composition, source, refractive index
"As8S9 (P2/c, at 589 nm, alacranite, least principal value)", measured, 2.39
"Y3Al5O12 (Nd-doped, 298 K)", measured, 1.82
"SiO2 (amorphous, at 193 nm, synthetic fused silica, HPFS 7980)", measured, 1.5608
"KAlSi3O8 (at 589 nm, sanidine)", measured, 1.52
"Al2O3 (R-3c, at 5000 nm, corundum, in the basal plane, 298 K)", measured, 1.624
"InSb (near the band gap, on its long-wavelength side, 300 K)", measured, 3.9
"CaI2 (at 470 nm, Eu-doped)", measured, 1.8
"As2S3 (amorphous, at 1395.06 nm, 298 K)", measured, 2.4438